formula & method & core-level binding energy [eV] \\
\hline
BiOCl (P4/nmm, powder, tetragonal, 4f5/2, for Bi) & experiment & 164.9 \\
Al (2p, metallic Al in foil with surface oxide, for Al) & experiment & 72.6 \\
MgB2 (1s, for B) & experiment & 188.2 \\
TiO2 (2p1/2, for Ti) & experiment & 464.6 \\
Hf (4p3/2, for Hf) & experiment & 380 \\
Dy2O3 (4s, for Dy) & experiment & 416 \\
Cu (polycrystal, Cu 2p3/2, foil under graphene, 4 min CVD, for Cu) & experiment & 932.5 \\
In (4p, unsplit, for In) & experiment & 77 \\
W (4d5/2, for W) & experiment & 243.5 \\
Mn3N2 (I4/mmm, polycrystal, Mn 2p3/2, for Mn) & experiment & 640.43 \\
Sc (3s, for Sc) & experiment & 54 \\
Ga2O3 (3d5/2, referenced to adventitious C 1s at 284.9 eV, for Ga) & experiment & 20.2 \\